Experimental results

[experimental] TiB2: melting point = 3470 K
[experimental] H2 (solid): melting point = 14 K
[experimental] Cs2Th(MoO4)3: melting point = 978 K
[experimental] Ba (β): melting point = 1000 K
[experimental] ZnS (P63mc, wurtzite, under 150 atm): melting point = 2040 K
[experimental] Ne (Fm-3m, fcc): melting point = 24 K
[experimental] ZnK2(PO3)4: melting point = 898 K
[experimental] Ti3O5 (β): melting point = 2050 K
[experimental] Mn50Ni40Sn10 (onset of melting (solidus)): melting point = 1190 K
[experimental] Cu3Ge: melting point = 1020 K
[experimental] CoCl2 (under HCl gas): melting point = 997 K
[experimental] Ar (solid, freezing temperature at 1 atm): melting point = 84 K
[experimental] Na2SiO3 (congruent): melting point = 1360 K
[experimental] Li4SiO4 (incongruent): melting point = 1520 K
[experimental] InBr: melting point = 558 K
[experimental] CoAs3: melting point = 1230 K